Experimental results

By experiment, one obtains for Sn2S3 (300 K) an electron affinity of 3.56 eV.

Measurements on Cs3Sb yield an electron affinity of 0.4 eV.

By experiment, one obtains for Ar (solid, solid, from conduction band minimum V0 relative to vacuum) an electron affinity of -0.3 eV.

Measurements on GaAs (revised for more recent band gap values) yield an electron affinity of 4.05 eV.

Measurements on Ne (solid, 4.2 K) yield an electron affinity of -1.3 eV.

By experiment, one obtains for Na2KSb (film, approximate, before Cs addition) an electron affinity of 1 eV.

By experiment, one obtains for C ((100) face, diamond, oxygen-terminated surface, annealed at 500 C) an electron affinity of 1.4 eV.

By experiment, one obtains for InP (approximate value) an electron affinity of 4.37 eV.

By experiment, one obtains for C (Fd-3m, (111) face, diamond, hydrogen-terminated (1x1) surface, approximate) an electron affinity of -0.7 eV.

By experiment, one obtains for KCl (additively coloured crystal with K colloids, 300-450 C, assuming metal work function 2.2 eV) an electron affinity of 0.38 eV.

By experiment, one obtains for Cs3Sb (film, photocathode with Cs monolayer on surface) an electron affinity of 0.45 eV.

By experiment, one obtains for GaN an electron affinity of 4.1 eV.

Measurements on Cs3Sb (film, photocathode on glass) yield an electron affinity of 0.45 eV.

By experiment, one obtains for SnO2 an electron affinity of 4.5 eV.

By experiment, one obtains for AlN an electron affinity of 1.9 eV.

Measurements on Cr2O3 yield an electron affinity of 3.93 eV.

Measurements on SiC (4H) yield an electron affinity of 3.17 eV.

By experiment, one obtains for ZnO an electron affinity of 4.2 eV.

By experiment, one obtains for GaN (approximate value) an electron affinity of 4.1 eV.

By experiment, one obtains for Ar (solid, 6 K) an electron affinity of -0.3 eV.

By experiment, one obtains for HgTe an electron affinity of 5.5 eV.

Measurements on Si yield an electron affinity of 4.1 eV.

Measurements on ZnTe (zincblende) yield an electron affinity of 3.53 eV.

By experiment, one obtains for CuInSe2 (I-42d, chalcopyrite, 300 K) an electron affinity of 4.6 eV.

By experiment, one obtains for CuSbS2 an electron affinity of 3.43 eV.

By experiment, one obtains for Ta2O5 an electron affinity of 3.3 eV.

Measurements on CdTe (F-43m, zinc blende) yield an electron affinity of 4.3 eV.

By experiment, one obtains for SnO2 (P42/mnm, rutile, approximate, from conduction band minimum versus vacuum) an electron affinity of 4.5 eV.

By experiment, one obtains for AlSb (F-43m, zincblende) an electron affinity of 3.65 eV.

Measurements on Ga2O3 yield an electron affinity of 4 eV.

By experiment, one obtains for AlSb (F-43m, zincblende) an electron affinity of 3.53 eV.

Measurements on CuInSe2 yield an electron affinity of 4.58 eV.